V2GeC (211 MAX phase, along c) by measurement -> linear thermal expansion coefficient 16 10⁻⁶/K
Tb (hcp, 298 to 773 K) by measurement -> linear thermal expansion coefficient 9.5 10⁻⁶/K
CrOCl (along a, 78 to 300 K) by measurement -> linear thermal expansion coefficient 3 10⁻⁶/K
Hf2Be21 (polycrystal, 300 to 1755 K) by measurement -> linear thermal expansion coefficient 16 10⁻⁶/K
Ni (600 K) by measurement -> linear thermal expansion coefficient 16 10⁻⁶/K
VO2 (P42/mnm, rutile, metallic phase, just above the 340 K transition, along a) by measurement -> linear thermal expansion coefficient 4.9 10⁻⁶/K
HfC (ceramic, mean up to the given temperature) by measurement -> linear thermal expansion coefficient 6.2 10⁻⁶/K
Be2C (mean, 293 to 973 K) by measurement -> linear thermal expansion coefficient 10 10⁻⁶/K
Y3Al5O12 (garnet, doped with 0.725 wt% Nd, along [100], 273 to 523 K) by measurement -> linear thermal expansion coefficient 8.2 10⁻⁶/K
Th (773 K) by measurement -> linear thermal expansion coefficient 12 10⁻⁶/K
Al2O3 (ruby, Cr-doped (ruby), in the basal plane) by measurement -> linear thermal expansion coefficient 4.8 10⁻⁶/K
Al (polycrystal, sintered sample, 300 to 850 K) by measurement -> linear thermal expansion coefficient 24 10⁻⁶/K
MgAl2O4 (ceramic) by measurement -> linear thermal expansion coefficient 7.2 10⁻⁶/K
Bi (direction of least expansion, perpendicular to greatest) by measurement -> linear thermal expansion coefficient 11 10⁻⁶/K
YBa2Cu3O7 (along b, 293 K) by measurement -> linear thermal expansion coefficient 9.6 10⁻⁶/K
Au (annealed, 273 to 373 K) by measurement -> linear thermal expansion coefficient 15 10⁻⁶/K
HgTe (F-43m, zincblende, 85 K) by measurement -> linear thermal expansion coefficient 1.9 10⁻⁶/K
Be (294 to 1033 K) by measurement -> linear thermal expansion coefficient 17 10⁻⁶/K
WC (hexagonal) by measurement -> linear thermal expansion coefficient 5.1 10⁻⁶/K
SiO2 (quartz, 293 to 473 K) by measurement -> linear thermal expansion coefficient 14 10⁻⁶/K
Ca10(PO4)6(OH)2 (hydroxyapatite, precipitated, along c, 293 to 873 K) by measurement -> linear thermal expansion coefficient 12 10⁻⁶/K
Xe (solid, temperature approximate, close to 20 K, 20 K) by measurement -> linear thermal expansion coefficient 116 10⁻⁶/K
Cu (approximate value, 298 K) by measurement -> linear thermal expansion coefficient 17 10⁻⁶/K
Al2O3 (polycrystal, α, 200 to 273 K) by measurement -> linear thermal expansion coefficient 4.1 10⁻⁶/K